Reported measurements

- Cs (enthalpy of atomisation at 298.15 K, 298.15 K): cohesive energy (lab-measured) 76 kJ/mol
- In (tetragonal): cohesive energy (lab-measured) 247 kJ/mol
- Zn (enthalpy of atomization at room temperature, 298 K): cohesive energy (lab-measured) 131 kJ/mol
- Ta (standard atomization enthalpy): cohesive energy (lab-measured) 774 kJ/mol
- Tl (enthalpy of atomisation at 298 K, 298 K): cohesive energy (lab-measured) 182 kJ/mol
- W (Im-3m, bcc, enthalpy of formation of monatomic gas): cohesive energy (lab-measured) 849 kJ/mol
- Tm (P63/mmc, hcp): cohesive energy (lab-measured) 247 kJ/mol
- Ni (enthalpy of atomisation): cohesive energy (lab-measured) 427 kJ/mol
- Tc (standard enthalpy of atomization): cohesive energy (lab-measured) 661 kJ/mol
- Be (standard atomisation enthalpy at 298 K, 298.15 K): cohesive energy (lab-measured) 321 kJ/mol
- Ne (solid, approximate, sum of latent heats of melting and vaporisation): cohesive energy (lab-measured) 2.1 kJ/mol
- Fe (standard atomisation enthalpy): cohesive energy (lab-measured) 417 kJ/mol
- Mo (atomization enthalpy of standard state, 298 K): cohesive energy (lab-measured) 658 kJ/mol
- Ba (standard enthalpy of sublimation): cohesive energy (lab-measured) 178 kJ/mol
- Zr (heat of sublimation at 25 C, 298 K): cohesive energy (lab-measured) 612 kJ/mol
- Tc: cohesive energy (lab-measured) 657 kJ/mol
- W (atomization enthalpy at 0 K, 0 K): cohesive energy (lab-measured) 848 kJ/mol
- Sb: cohesive energy (lab-measured) 265 kJ/mol
- Y: cohesive energy (lab-measured) 424 kJ/mol
- Al (enthalpy of atomisation of the solid metal): cohesive energy (lab-measured) 324 kJ/mol
- Xe (solid, sublimation enthalpy): cohesive energy (lab-measured) 15 kJ/mol
- Mo (standard enthalpy of atomisation, 298 K): cohesive energy (lab-measured) 658 kJ/mol
- Eu (atomisation enthalpy): cohesive energy (lab-measured) 175 kJ/mol
- Mn (atomisation enthalpy at 298 K, 298 K): cohesive energy (lab-measured) 283 kJ/mol
- Ta (standard enthalpy of atomization at 25 C, most stable form, 298 K): cohesive energy (lab-measured) 782 kJ/mol
- Si (standard enthalpy of atomisation, not 0 K energy): cohesive energy (lab-measured) 450 kJ/mol
- Ar (fcc): cohesive energy (lab-measured) 7.7 kJ/mol
- Mg(OH)2 (enthalpy of atomisation at 298 K, 298 K): cohesive energy (lab-measured) 2010 kJ/mol
- Ca (enthalpy of atomisation at 298 K, from standard state, 298 K): cohesive energy (lab-measured) 178 kJ/mol
- AlAs (F-43m, zincblende, heat of atomization at 298 K, from thermochemical data, 298 K): cohesive energy (lab-measured) 774 kJ/mol
- Ba (atomization enthalpy at 298 K, 298 K): cohesive energy (lab-measured) 182 kJ/mol
- Pt (enthalpy of atomization from standard state, 298 K): cohesive energy (lab-measured) 564 kJ/mol